{"formula": "NiFe2O4 (trevorite)", "source": "experimental", "Curie temperature [°C]": 585}
{"formula": "Ni0.8167Fe0.1387V0.0446", "source": "experimental", "Curie temperature [°C]": 371}
{"formula": "Ba2Co2Fe12O22", "source": "experimental", "Curie temperature [°C]": 343}
{"formula": "Sr2FeReO6 (ordered perovskite)", "source": "experimental", "Curie temperature [°C]": 128}
{"formula": "CuFe2O4", "source": "experimental", "Curie temperature [°C]": 420}
{"formula": "Dy", "source": "experimental", "Curie temperature [°C]": -184}
{"formula": "Fe (approximate, metallic iron grains in lunar rock and fines)", "source": "experimental", "Curie temperature [°C]": 780}
{"formula": "Ba2Mn2Fe12O22 (Y-type hexagonal ferrite)", "source": "experimental", "Curie temperature [°C]": 290}
{"formula": "Fe0.65Ni0.35 (Invar, nominal Fe-36% Ni, taken as weight percent)", "source": "experimental", "Curie temperature [°C]": 260}
{"formula": "Fe (α)", "source": "experimental", "Curie temperature [°C]": 780}
{"formula": "MnBi (P63/mmc, NiAs type)", "source": "experimental", "Curie temperature [°C]": 350}
{"formula": "Co4Zn", "source": "experimental", "Curie temperature [°C]": 490}
{"formula": "Fe0.93Al0.07", "source": "experimental", "Curie temperature [°C]": 750}
{"formula": "Ni0.57Zn0.43Fe2O4 (ceramic, commercial ferrite, may contain minor other components)", "source": "experimental", "Curie temperature [°C]": 280}
{"formula": "Er2Fe17N2.7", "source": "experimental", "Curie temperature [°C]": 424}
{"formula": "Ni0.8Zn0.2Fe2O4 (ceramic, commercial ferrite, nominal composition, may have minor additions)", "source": "experimental", "Curie temperature [°C]": 460}